composition	heat capacity (experimental) [J/(mol K)]
Si (298 K)	20.73
In2O3 (323 K)	94